Reported measurements

Task: give the experimental result for NaNO2 (at 589 nm, least principal value).
Answer: refractive index 1.344

Task: give the experimental result for NaI (Fm-3m, at 589 nm, NaCl type, 291 K).
Answer: refractive index 1.775